Task: give the experimental result for MnCr2O4.
Answer: Curie temperature -230 °C